| composition | refractive index, lab-measured |
|---|---|
| Fe3O4 (magnetite, visible light, approximate average value) | 2.4 |
| ZrF4 (at 589 nm, ZrF4 type, greatest principal value) | 1.6 |